According to lab measurements, C (Fd-3m, diamond, CVD) has a breakdown field of 10 MV/cm.

According to lab measurements, Al2O3 (ceramic, 99.5% Al2O3, dense, dc, 2.54 mm thick under oil, 298 K) has a breakdown field of 0.315 MV/cm.

In the laboratory, KBr (optical-frequency field of CO2 laser, not d.c.) shows a breakdown field of 0.94 MV/cm.

According to lab measurements, SiO2 (amorphous, film, plasma anodic oxide) has a breakdown field of 10 MV/cm.